Experimental results

Task: give the experimental result for Lu1.4Y0.6SiO5 (Ce-doped).
Answer: density 6.5 g/cm³

Task: give the experimental result for ZnO (zincite).
Answer: density 5.5 g/cm³

Task: give the experimental result for ZrC (cubic, 298 K).
Answer: density 6.606 g/cm³

Q: What density has been measured for Bi2(Sr1.6La0.4)CuO6 (Cmmm, oxygen content 6+δ)?
A: 7.23 g/cm³.

Task: give the experimental result for CaTiSiO5 (titanite, specific gravity, natural mineral).
Answer: density 3.52 g/cm³

Task: give the experimental result for CrSi2 (P6222, C40).
Answer: density 4.988 g/cm³

Q: What density has been measured for Sr(Ca0.33Ta0.67)O3 (perovskite-type)?
A: 6.588 g/cm³.

Q: What density has been measured for Te (rhombohedral, 298 K)?
A: 6.24 g/cm³.

Q: What density has been measured for Sn (I41/amd, A5, 293 K)?
A: 7.284 g/cm³.

Q: What density has been measured for Pb (at STP)?
A: 11.35 g/cm³.

Task: give the experimental result for Y (hexagonal).
Answer: density 4.5 g/cm³

Task: give the experimental result for Sm2S3 (α).
Answer: density 5.69 g/cm³

Task: give the experimental result for CoB (orthorhombic).
Answer: density 7.32 g/cm³

Q: What density has been measured for Ce (Im-3m, δ, bcc, 1030 K)?
A: 6.65 g/cm³.

Task: give the experimental result for Os (hexagonal, 0 K).
Answer: density 22.661 g/cm³

Q: What density has been measured for ICl (298 K)?
A: 3.85 g/cm³.

Q: What density has been measured for Ca5(PO4)3(OH)?
A: 3.156 g/cm³.

Q: What density has been measured for Pb3Sn4FeSb2S14 (P-1, cylindrite)?
A: 5.43 g/cm³.

Q: What density has been measured for CrCl3(H2O)6 ([Cr(H2O)5Cl]Cl2.H2O)?
A: 1.76 g/cm³.

Q: What density has been measured for NaCl (Fm-3m, halite, 298 K)?
A: 2.163 g/cm³.

Task: give the experimental result for LaC2 (I4/mmm, α, CaC2 type).
Answer: density 5.35 g/cm³

Q: What density has been measured for PbBi2S4 (galenabismuthite, specific gravity, 298 K)?
A: 7.04 g/cm³.

Task: give the experimental result for BaSO4 (barite).
Answer: density 4.47 g/cm³

Q: What density has been measured for FeNb3Se10 (P21/m)?
A: 6.12 g/cm³.

Q: What density has been measured for Ta2C (hexagonal, 298 K)?
A: 15.1 g/cm³.

Task: give the experimental result for RbB(CN)4 (tetragonal, calculated from X-ray cell).
Answer: density 1.764 g/cm³

Task: give the experimental result for Pb (fcc, solid at melting point, 600 K).
Answer: density 11 g/cm³

Task: give the experimental result for (NH4)2SiF6 (cryptohalite).
Answer: density 2.004 g/cm³

Q: What density has been measured for K0.91Na0.065Ca0.025Al1.025Si2.975O8 (sanidine, sanidinized natural orthoclase, homogeneous)?
A: 2.559 g/cm³.

Q: What density has been measured for MgO (Fm-3m, rock salt, 298 K)?
A: 3.576 g/cm³.

Q: What density has been measured for Al (99.4% purity, rolled or drawn)?
A: 2.7 g/cm³.

Task: give the experimental result for Tl2Ge2S5 (monoclinic, directly measured density).
Answer: density 4.96 g/cm³